Experimental results

compound & method & activation energy of diffusion [eV] \\
\hline
Mo (for Co) & experiment & 4.64 \\
Fe (Fm-3m, fcc, for Fe) & experiment & 2.7753 \\
Au (for Pt, 973 to 1273 K) & experiment & 2.09 \\
Si (effective diffusivity of interstitial Pt, highly dislocated crystal, for Pt, 1223 to 1473 K) & experiment & 1.79 \\
Si (intrinsic doping conditions, for Sb) & experiment & 3.65 \\
Si (interstitial, for Au, 573 to 1373 K) & experiment & 0.39 \\
Ge (for Li, 323 to 423 K) & experiment & 0.43 \\
Ge (for O, 558 to 1033 K) & experiment & 2.08 \\